Measured properties

In the laboratory, Si (for Sc, 1373 to 1523 K) shows a diffusion prefactor D0 of 0.08 cm²/s.